- PdP2 (powder, C-centred cell setting (C2/c or Cc)): monoclinic angle β (lab-measured) 126.42 °
- HAl(UO2)4(PO4)4(H2O)16 (sabugalite): monoclinic angle β (lab-measured) 96.16 °
- Pb2UO2(TeO3)3: monoclinic angle β (lab-measured) 91.23 °
- SrGa2Si2O8 (feldspar (celsian-like)): monoclinic angle β (lab-measured) 115.48 °
- Hg2SO4: monoclinic angle β (lab-measured) 91.77 °
- Ca3(SiO3OH)2(H2O)2 (afwillite): monoclinic angle β (lab-measured) 134.8 °
- OsSbTe (arsenopyrite type, 298 K): monoclinic angle β (lab-measured) 113.1 °
- CoSO4(H2O)7 (monoclinic): monoclinic angle β (lab-measured) 104.7 °